Laboratory data

LiOH (O 1s, average of database entries, for O) was studied experimentally, and its core-level binding energy equals 531.2 eV.

As measured, LaMnO3 (2p1/2, Mn3+ component, for Mn) is found to have a core-level binding energy of 652.9 eV.

As measured, NiO (2p3/2, C 1s set at 284.9 eV, for Ni) is found to have a core-level binding energy of 854.6 eV.

As measured, CuCl (film, γ, Cu 2p3/2, unsputtered, 500 ALD cycles, for Cu) is found to have a core-level binding energy of 932.6 eV.

HgCl2 (4f7/2, ref Au 4f7/2 84.0 eV, for Hg) was studied experimentally, and its core-level binding energy equals 101.5 eV.

WS2 (4f7/2, for W) was studied experimentally, and its core-level binding energy equals 33 eV.

Al (2p, for Al) was studied experimentally, and its core-level binding energy equals 72.9 eV.

C (graphene, C 1s, sp2 carbon, epitaxial graphene on SiC, for C) was studied experimentally, and its core-level binding energy equals 284.5 eV.

As measured, Mo (4p3/2, for Mo) is found to have a core-level binding energy of 35.3 eV.

PbTe (4f7/2, for Pb) was studied experimentally, and its core-level binding energy equals 137.25 eV.

As measured, Fe (2p1/2, for Fe) is found to have a core-level binding energy of 719.7 eV.

As measured, Tl2CaBa2Cu2O8 (ceramic, 4d5/2, scraped surface, C1s at 285.0 eV, sample about 80% this phase, for Ba) is found to have a core-level binding energy of 87.9 eV.

As measured, LiF (1s, for F) is found to have a core-level binding energy of 685 eV.

Ti (L1, for Ti) was studied experimentally, and its core-level binding energy equals 564 eV.

As measured, Th (5s, for Th) is found to have a core-level binding energy of 290 eV.

Zr (4p3/2, for Zr) was studied experimentally, and its core-level binding energy equals 27.7 eV.